Sm by measurement -> Vickers hardness 0.412 GPa
NbN (Fm-3m, δ, NaCl type) by measurement -> Vickers hardness 14 GPa
SrY2O4 (orthorhombic) by measurement -> Vickers hardness 9.2 GPa
Zr (298 K) by measurement -> Vickers hardness 0.97 GPa
SiC (ceramic, grain size about 70 nm, over 97% dense) by measurement -> Vickers hardness 27 GPa
Mo (Im-3m, bcc) by measurement -> Vickers hardness 2.61 GPa
CaCO3 (R-3c, calcite) by measurement -> Vickers hardness 1.334 GPa
Si (Fd-3m, (111) face, diamond cubic, harder of two indenter orientations 45 deg apart) by measurement -> Vickers hardness 12.5 GPa
LaB6 ((001) face, Meyer hardness, 1.08 HV) by measurement -> Vickers hardness 23.22 GPa
ZrC (ceramic, 98% dense, HV1.0) by measurement -> Vickers hardness 17.9 GPa
CaF2 (Fm-3m, fluorite) by measurement -> Vickers hardness 2.43 GPa
HfC (50 g load) by measurement -> Vickers hardness 26 GPa
(NH4)2SO4 by measurement -> Vickers hardness 0.355 GPa
Ag0.855Cd0.145 (annealed) by measurement -> Vickers hardness 0.4 GPa
InP ((100) face) by measurement -> Vickers hardness 4.3 GPa
C (amorphous, film, diamond-like carbon, film on Si from fullerene with 7 keV Ar cluster ion assistance) by measurement -> Vickers hardness 50 GPa